compound & method & Schottky barrier for electrons [eV] \\
\hline
Si ((100) face, n-type, sulfur-passivated surface, with Ni) & experiment & 0.15 \\
GaAs (film, 1e+16 carriers per cm³, MOCVD-grown GaAs, metal deposited in UHV, with Ho) & experiment & 0.74 \\
Si ((111) face, clean cleaved surface, with Mg) & experiment & 0.56 \\
SiC (P63mc, (0001) face, 4H, n-type, as-deposited contact, ideality factor 1.35, with Pd) & experiment & 0.71 \\
Si (n-type, ~0.5 ohm cm, with Al) & experiment & 0.61 \\
CuInSe2 (I-42d, chalcopyrite, effective barrier height, with Au) & experiment & 0.36 \\
Si (lightly doped n-type, with PtSi) & experiment & 0.84 \\
Ga2O3 (C2/m, β, approximate, Schottky diode, with PdCoO2) & experiment & 1.8 \\
Ge ((100) face, extrapolated to 0 K, n-type, annealed at 753 K for 1 h, with Ti) & experiment & 0.6 \\
SiC (P63mc, film, 1e+16 carriers per cm³, 6H, n-type (N-doped), Si face, carriers = Nd-Na, with Au) & experiment & 1.4 \\
Si ((111) face, n-type Si, polycrystalline metal, UHV cleaved, with K, 80 K) & experiment & 0.73 \\
Si (n-type, amorphous alloy contact, annealed 300 C 30 min, with Fe45W55) & experiment & 0.65 \\
Si (n-type, with Pd2Si) & experiment & 0.74 \\
In0.1Ga0.9N (film, 6e+17 carriers per cm³, n-type, contact annealed at 400 C, with Ir) & experiment & 1.1 \\
GaAs (n-type, with RuO2) & experiment & 0.7 \\
Ga2O3 (C2/m, film, 1.6e+18 carriers per cm³, β, n-type, sputtered contact on PLD epilayer, ideality factor 1.03, with Cu) & experiment & 1.3 \\